Measured properties

- CaAl2O4 (melts with decomposition): melting point (measured) 1600 °C
- La (bcc): melting point (measured) 918 °C
- NaNO3: melting point (measured) 315 °C
- Li2S (cubic): melting point (measured) 1370 °C
- KH2PO4: melting point (measured) 256 °C
- Na5B2P3O13 (congruent): melting point (measured) 787 °C
- Li2SO4: melting point (measured) 856 °C
- MgO (Fm-3m, rock salt): melting point (measured) 2790 °C
- Kr (solid): melting point (measured) -157 °C
- Nb2N (hexagonal): melting point (measured) 2420 °C
- VSi2 (P6222): melting point (measured) 1680 °C
- KSn3Cl7: melting point (measured) 218 °C